Laboratory data

Measurements on Mn0.45Zn0.45Fe2.1O4 (ceramic, ferrite) yield a linear thermal expansion coefficient of 11 10⁻⁶/K.

By experiment, one obtains for Al2SiO5 (andalusite, natural sample, along c, 298 to 1273 K) a linear thermal expansion coefficient of 2.38 10⁻⁶/K.

Measurements on YBa2Cu3O7 (along a, 293 K) yield a linear thermal expansion coefficient of 7.4 10⁻⁶/K.

Measurements on In (293 K) yield a linear thermal expansion coefficient of 29 10⁻⁶/K.

By experiment, one obtains for Si3N4 (α, 298 to 1273 K) a linear thermal expansion coefficient of 2.9 10⁻⁶/K.

Measurements on Lu2(WO4)3 (orthorhombic, along c, 293 to 1073 K) yield a linear thermal expansion coefficient of -8.3 10⁻⁶/K.

Measurements on KGd(WO4)2 (Yb-doped, along optical indicatrix axis, along Nm) yield a linear thermal expansion coefficient of 11 10⁻⁶/K.

By experiment, one obtains for Ir0.753Pt0.247 (polycrystal, 2073 K) a linear thermal expansion coefficient of 9.57 10⁻⁶/K.